composition, source, formation enthalpy [kJ/mol]
Ca2MgSi2O7 (298 K), measured, -3876.9
ZrBr4, measured, -803.33
Ca2Al2SiO7(H2O)8 (298 K), measured, -6360
EuF3, measured, -1584
ZrZn2 (298 K), measured, -148
"ZnSe (α, 298.15 K)", measured, -178.2
"ZnS (F-43m, sphalerite, 298.15 K)", measured, -205.98
ZrBr2, measured, -404.6